composition	activation energy of diffusion (lab-measured) [kJ/mol]
Fe (Im-3m, ferrite (bcc), for Ti)	248
Si (for Au, 1000 to 1500 K)	197
Mn0.005Zr0.995 (polycrystal, for Zr, 1173 to 1473 K)	112.3
Cu (for Ni)	242
Pd (tritium, for T, 273 to 323 K)	23.8
Ni0.96Sn0.04 (polycrystal, chemical interdiffusion, for Sn, 1223 to 1473 K)	251
Si (dilute, for Si)	483
Al (fcc, for Mg)	130